[measured] GaAs (semiconductor-metal transition, 298 K): transition pressure = 18.3 GPa
[measured] NaClO3 (II, to IV, 373 K): transition pressure = 3.09 GPa
[measured] Bi (Bi-II (mC4), to Bi-III, tetragonal incommensurate host-guest structure, 298 K): transition pressure = 2.75 GPa
[measured] CrMnFeCoNi (fcc, to hcp, onset, silicone oil medium, nanocrystalline 0.01 um grains, 298 K): transition pressure = 12.3 GPa
[measured] N2 (β, to δ-N2 (cubic, orientationally disordered), 300 K): transition pressure = 5.4 GPa
[measured] BeS (ZnS type, to NaCl or NiAs type (coordination 4 to 6)): transition pressure = 51 GPa
[measured] Dy (hP4, to hR24): transition pressure = 42 GPa
[measured] Si3N4 (β, to γ cubic spinel structure, approximate): transition pressure = 15 GPa
[measured] Sc (from an unidentified high-pressure phase to hP6-Sc, 298 K): transition pressure = 240 GPa
[measured] Si (Ia-3, Si-III (BC8), to rhombohedral R8, on pressure increase, approximate): transition pressure = 2 GPa
[measured] La (hR8-La, distorted fcc, to fcc cF4-Cu type, 298 K): transition pressure = 60 GPa
[measured] BaSO4 (Pnma, barite, to unspecified high-pressure phase, 298 K): transition pressure = 10 GPa
[measured] Sb2O3 (β, first-order transition, Ne medium): transition pressure = 15 GPa
[measured] ZnO (P63mc, wurtzite, to NaCl structure, 298 K): transition pressure = 9 GPa
[measured] Cd0.64Mn0.36GeAs2 (chalcopyrite, p-type, 298 K): transition pressure = 4.8 GPa
[measured] KHSO4 (I, to II, 463.6 K): transition pressure = 0.1 GPa